Researchers measured Fe3O4 (Fd-3m, polycrystal, spinel, B (octahedral) site, for Fe, 298 K) and found that its hyperfine field is 461 kOe.

When Fe (Cu impurity in Fe host, for Cu, 273 K) is measured, the hyperfine field is 213 kOe.

Researchers measured Y2Fe14B (4g site, for Y, 4.2 K) and found that its hyperfine field is 230 kOe.

When Fe (dilute implanted impurity with two or more vacancies, larger of two low-field components (129Cs source), for Xe) is measured, the hyperfine field is 600 kOe.

Researchers measured Fe5C2 (powder, χ-carbide, site II, phase in used catalyst, for Fe, 295 K) and found that its hyperfine field is 214 kOe.

Researchers measured Fe2O3 (film, β, b site, for Fe, 95 K) and found that its hyperfine field is 312 kOe.

Researchers measured FeSn2 (I4/mcm, CuAl2 type, for Fe, 77 K) and found that its hyperfine field is 152 kOe.

Researchers measured Fe2O3 (powder, maghemite, tetrahedral A site, 60 kOe applied field subtracted, for Fe, 4.2 K) and found that its hyperfine field is 521 kOe.

Researchers measured Fe2O3 (γ, octahedral site, for Fe, 300 K) and found that its hyperfine field is 499 kOe.

When Ca0.3Gd2.7Sn0.3Fe4.7O12 (garnet, octahedral a site, for Sn, 95 K) is measured, the hyperfine field is 184 kOe.

Researchers measured Fe3Al (Fm-3m, DO3, A site, four Fe nearest neighbours, for Fe, 298 K) and found that its hyperfine field is 210 kOe.

When Co (hcp, domain wall edge, for Co, 4.2 K) is measured, the hyperfine field is 218 kOe.

Researchers measured FeV2O4 (for Fe, 0 K) and found that its hyperfine field is 110 kOe.

When K3Fe(CN)6 (for Fe, 0.025 to 0.04 K) is measured, the hyperfine field is 193 kOe.

Researchers measured Fe (at dilute Rh impurity nuclei (103Rh) in iron, for Rh, 195 K) and found that its hyperfine field is 532 kOe.

Researchers measured Fe0.958C0.042 (bct martensite, Fe second-nearest neighbour to C; quenched, with retained austenite, for Fe, 298 K) and found that its hyperfine field is 342 kOe.